Experimental results

formula & method & Young's modulus [GPa] \\
\hline
MgGa2O4 (Fd-3m, spinel, calculated from measured stiffnesses, along [100], 298 K) & experiment & 178 \\
Bi2Se3 (film, Se-deficient, Bi-rich film on InP(111), from Bi2Se3 target, along c) & experiment & 110.2 \\
Au (film, 298 K) & experiment & 74 \\
Ta (fibre, tensile modulus) & experiment & 193 \\
Ce (fcc) & experiment & 30.6 \\
Mg (298 K) & experiment & 45.11 \\
ZrAl3 (phase of the measured sample not explicitly stated) & experiment & 196 \\
Al (polycrystal, EC grade, wrought, annealed, 298 K) & experiment & 68.9 \\
Pt (Fm-3m, fcc, annealed) & experiment & 166 \\
AlN (ceramic, dense ceramic, 298 K) & experiment & 314 \\
Au (Fm-3m, fcc, 293 K) & experiment & 80.36 \\
Y2BaCuO5 & experiment & 213 \\
Ta0.8HfZrTi (polycrystal, as-cast, arc-melted) & experiment & 85 \\
Si (membrane material) & experiment & 160 \\
Si3N4 (β (hexagonal)) & experiment & 290 \\
Cd3P2 (polycrystal) & experiment & 60.5 \\